Q: What Curie temperature has been measured for Ni (approximate)?
A: 360 °C.

Q: What Curie temperature has been measured for Mn0.62Zn0.38Fe2O4 (ceramic)?
A: 150 °C.

Task: give the experimental result for Mg1.04Fe1.94V0.02O4 (Fd-3m, ceramic, spinel, slowly cooled at 10 C/h).
Answer: Curie temperature 318 °C

Task: give the experimental result for Fe1.3Ti0.7O3 (titanohematite, approximate, cation-ordered ferrimagnetic solid solution).
Answer: Curie temperature 20 °C

Task: give the experimental result for Fe (bcc, approximate).
Answer: Curie temperature 770 °C

Q: What Curie temperature has been measured for Y2Fe17?
A: 51 °C.

Task: give the experimental result for MnAs (P63/mmc, hexagonal, NiAs type).
Answer: Curie temperature 45 °C

Q: What Curie temperature has been measured for Fe (Im-3m, alpha (bcc), 99.9+% purity)?
A: 768 °C.